Measured properties

Task: give the experimental result for EuAl2Si2.
Answer: magnetic order antiferromagnetic

Task: give the experimental result for Eu2SiO4.
Answer: magnetic order ferromagnetic

Q: What magnetic order has been measured for TbNiGe2 (Cmcm, CeNiSi2 type)?
A: antiferromagnetic.

Task: give the experimental result for Fe3O4 (lodestone).
Answer: magnetic order ferrimagnetic

Q: What magnetic order has been measured for DyAsO4 (zircon type (orthorhombic below Jahn-Teller transition))?
A: antiferromagnetic.

Task: give the experimental result for CrCl3 (bulk).
Answer: magnetic order antiferromagnetic

Task: give the experimental result for Er2Fe14BH2.58 (P42/mnm, 25 K).
Answer: magnetic order ferrimagnetic

Task: give the experimental result for La0.333Sr0.667MnO3 (bulk, near A-type/C-type boundary).
Answer: magnetic order antiferromagnetic

Q: What magnetic order has been measured for SrFeO3 (helical)?
A: antiferromagnetic.

Q: What magnetic order has been measured for FeCl2 (bulk, antiferromagnetic coupling between layers)?
A: antiferromagnetic.

Task: give the experimental result for GaV4S8.
Answer: magnetic order ferromagnetic

Q: What magnetic order has been measured for ZnFe2O4 (normal spinel)?
A: antiferromagnetic.

Q: What magnetic order has been measured for NiMnSb (cubic)?
A: ferromagnetic.

Q: What magnetic order has been measured for PrFeO3 (Pnma, with weak ferromagnetic moment)?
A: antiferromagnetic.

Q: What magnetic order has been measured for CrAs (helical)?
A: antiferromagnetic.

Task: give the experimental result for RhMn3 (triangular spin structure).
Answer: magnetic order antiferromagnetic

Q: What magnetic order has been measured for Fe9S10 (hexagonal pyrrhotite, below 200 C; ferrimagnetic above)?
A: antiferromagnetic.

Q: What magnetic order has been measured for GdAg2In (Fm-3m, L2_1 (Heusler))?
A: antiferromagnetic.

Task: give the experimental result for NiO (two collinear sublattices).
Answer: magnetic order antiferromagnetic

Task: give the experimental result for Au2MnGa (Fm-3m, L2_1).
Answer: magnetic order antiferromagnetic

Q: What magnetic order has been measured for LaMnO3 (film, strained on SrTiO3 (001))?
A: ferromagnetic.

Q: What magnetic order has been measured for Pb2CoReO6?
A: ferrimagnetic.

Task: give the experimental result for FeOOH (feroxyhyte (δ′)).
Answer: magnetic order ferrimagnetic

Task: give the experimental result for NiFe2O4 (Fd-3m, inverse spinel, collinear Néel-type).
Answer: magnetic order ferrimagnetic